Task: give the experimental result for SiC (ceramic, high-resistivity insulating substrate ceramic, 298 to 673 K).
Answer: linear thermal expansion coefficient 3.7 10⁻⁶/K

Q: What linear thermal expansion coefficient has been measured for GaP0.5As0.5?
A: 5.91 10⁻⁶/K.

Q: What linear thermal expansion coefficient has been measured for Sc2(WO4)3 (powder, orthorhombic, average microscopic (lattice) value, 303 to 1073 K)?
A: -1.9 10⁻⁶/K.

Q: What linear thermal expansion coefficient has been measured for Sb (gray, 298 K)?
A: 11 10⁻⁶/K.